Laboratory data

Ge (acceptor, ionization energy, A2 line set of split ground state, for Be-H complex) | lab-measured | defect level above the valence band 11 meV
GaP (acceptor, Ga site, for Be) | lab-measured | defect level above the valence band 57 meV
GaAs (acceptor, for Cu) | lab-measured | defect level above the valence band 470 meV
GaP (deep acceptor, Mn3+ (d4), for Mn) | lab-measured | defect level above the valence band 400 meV
Ge (shallow acceptor, unstressed, for Ga) | lab-measured | defect level above the valence band 11 meV
Si (acceptor, ground state, for In) | lab-measured | defect level above the valence band 151 meV
ZnSe (acceptor, Zn site, for Li) | lab-measured | defect level above the valence band 114 meV